Task: give the experimental result for Fe0.69Ga0.31.
Answer: Curie temperature 620 K

Q: What Curie temperature has been measured for Gd2Fe17 (R-3m, Th2Zn17 type)?
A: 478 K.